Laboratory data

- PbSe (halite): temperature slope of the gap (experimental) 0.4 meV/K
- BiOCl (P4/nmm, matlockite (PbFCl) type, from shift of photoconductivity maximum, photoconductivity spectrum, 95 to 293 K): temperature slope of the gap (experimental) -0.63 meV/K
- SbSeBr: temperature slope of the gap (experimental) -0.72 meV/K
- Ag2S (Im-3m, β, argentite): temperature slope of the gap (experimental) -0.04 meV/K
- PbS: temperature slope of the gap (experimental) 0.5 meV/K
- Ge (indirect gap, optical absorption, 4 to 291 K): temperature slope of the gap (experimental) -0.37 meV/K